When HoBa2Cu3O7 (Ho sublattice) is measured, the magnetic order is antiferromagnetic.
When Fe2O3 (γ (maghemite), inverse spinel) is measured, the magnetic order is ferrimagnetic.
When CoTiO3 (R-3, ilmenite, ferromagnetic layers stacked antiferromagnetically) is measured, the magnetic order is antiferromagnetic.
Researchers measured MnCr1.2Al0.8O4 (Fd-3m, spinel) and found that its magnetic order is ferrimagnetic.
Researchers measured Bi5Ti3FeO15 (Aurivillius) and found that its magnetic order is antiferromagnetic.
Researchers measured GdMnO3 (Mn A-type with weak ferromagnetic component) and found that its magnetic order is antiferromagnetic.
When Sr2MnReO6 (Fm-3m) is measured, the magnetic order is ferrimagnetic.
When K2IrCl6 (Type 3A magnetic structure) is measured, the magnetic order is antiferromagnetic.